Measured properties

Sm2BaCu0.985Co0.015O5 (at 10.3 GHz) | experimental | static permittivity 15.5